Experiment gives Mn3.5Co0.5N (Pm-3m, powder, antiperovskite, paramagnetic to ferrimagnetic transition; antiferromagnetic below 256 K) a Curie temperature of 400 K.
Experiments find that Fe2SiS4 (Pnma, olivine, antiferromagnetic to ferrimagnetic transition) has a Curie temperature of 32 K.
Experiments find that Dy2Co7B3 has a Curie temperature of 310 K.
Experiment gives NiFe2O4 (spinel) a Curie temperature of 860 K.
Experiments find that La0.8Sr0.2MnO3 (perovskite) has a Curie temperature of 316 K.
Experiment gives Sr3Fe2WO9 (I4/m, perovskite, weak ferromagnet) a Curie temperature of 373 K.
Experiments find that Co (Fm-3m, fcc) has a Curie temperature of 1400 K.
Experiments find that EuSr5C60 (polycrystal, bcc) has a Curie temperature of 10 K.
Experiments find that Gd2Co17 (P63/mmc, Th2Ni17 type) has a Curie temperature of 1220 K.
Experiments find that Fe0.5Co0.5 (nominal 50%Fe-50%Co) has a Curie temperature of 1250 K.
Experiment gives NiFe2O4 (spinel) a Curie temperature of 850 K.
Experiments find that Zn0.3Mn2.7O4 has a Curie temperature of 31 K.
Experiments find that Sr2ScO3CoAs (polycrystal) has a Curie temperature of 48 K.
Experiment gives PuP (Fm-3m, rock-salt) a Curie temperature of 126 K.
Experiment gives Fe70Ni10B20 (amorphous) a Curie temperature of 715 K.
Experiment gives Fe3O4 (inverse spinel) a Curie temperature of 860 K.
Experiment gives CoFe2O4 (Fd-3m, spinel) a Curie temperature of 793 K.
Experiments find that Cs2CuF4 (K2NiF4 type) has a Curie temperature of 6 K.
Experiment gives HoZn a Curie temperature of 75 K.
Experiment gives Cu0.5Fe0.5Cr2S2.5Se1.5 (Fd-3m, polycrystal, spinel, approximate, in 5 kOe field) a Curie temperature of 300 K.
Experiment gives La0.75Sr0.25Mn0.85Cr0.15O3 a Curie temperature of 317 K.
Experiments find that PuFe2 (Fd-3m, cubic Laves phase (MgCu2 type)) has a Curie temperature of 564 K.
Experiments find that Eu0.52Sr0.48S (re-entrant spin glass, no true long-range ferromagnetic order found by neutron diffraction) has a Curie temperature of 3 K.
Experiments find that EuAg0.67Si1.33 (P6/mmm, AlB2 type) has a Curie temperature of 34 K.